formula & method & unit cell \\
\hline
Ni55.8P2.8Sn41.4 (P63/mmc, powder, Ni3Sn2 HT, InNi2 type, composition by microprobe, in multiphase sample) & experiment & a = 4.039 Å, c = 5.132 Å \\
Pr117Co57Sn112 (Fm-3m, powder) & experiment & a = 30.82 Å \\
YbS (Fm-3m, NaCl type) & experiment & a = 5.696 Å \\
PuH2 (Fm-3m, CaF2 type) & experiment & a = 5.359 Å \\
TmB22C2N (trigonal) & experiment & a = 5.631 Å, c = 44.737 Å \\
SrPd2Sb2 (P4/nmm, room-temperature form, CaBe2Ge2 type) & experiment & a = 4.649 Å, c = 10.625 Å \\
Li0.33La0.557TiO3 (P4/mmm, tetragonal perovskite) & experiment & a = 3.874 Å, c = 7.746 Å \\
In & experiment & a = 3.252 Å \\
SmS (Fm-3m, rock salt, semiconducting state) & experiment & a = 5.97 Å \\
Bi8Se9 (R-3m) & experiment & a = 4.16 Å, c = 97.1 Å \\
CsMnF3 (hexagonal, 298 K) & experiment & a = 6.213 Å, c = 15.074 Å \\
NaInSi2O6 (pyroxene) & experiment & a = 9.902 Å \\